KF exhibits a band gap of around 10.8 eV.

The band gap of NiF₂ is 9.0 eV.

Zn₂NF is a semiconductor with a band gap of 2.8 eV.

Consider CF0.5, which has a band gap of 2.2 eV.